{"formula": "Cu47.5Zr47.5Al5 (amorphous, metallic glass)", "source": "measured", "Young's modulus [GPa]": 87}
{"formula": "Si3N4 (ceramic, typical structural ceramic, 298 K)", "source": "measured", "Young's modulus [GPa]": 304}
{"formula": "W (Im-3m, bcc)", "source": "measured", "Young's modulus [GPa]": 394}
{"formula": "Mo (along [110], 298 K)", "source": "measured", "Young's modulus [GPa]": 305}
{"formula": "CoSb3 (polycrystal, sample may contain pores or other defects)", "source": "measured", "Young's modulus [GPa]": 148}
{"formula": "Cs (Im-3m, bcc)", "source": "measured", "Young's modulus [GPa]": 1.79}
{"formula": "Mg2Al4Si5O18 (ceramic, cordierite, substrate ceramic)", "source": "measured", "Young's modulus [GPa]": 120}
{"formula": "SiO2 (amorphous, silica glass fibre, 99.99% pure)", "source": "measured", "Young's modulus [GPa]": 78}